Measured properties

When Li0.5Fe2.5O4 (Fd-3m, spinel, K1, 293 K) is measured, the magnetic anisotropy constant is -0.0085 MJ/m³.
When Fe16N2 (α'' tetragonal, bulk, approximate) is measured, the magnetic anisotropy constant is 1 MJ/m³.
When Li0.5Fe2.5O4 (spinel, ordered state, 77 K) is measured, the magnetic anisotropy constant is -0.013 MJ/m³.
When Sm3Fe5O12 (Ia-3d, garnet, K1, 295 K) is measured, the magnetic anisotropy constant is -0.0017 MJ/m³.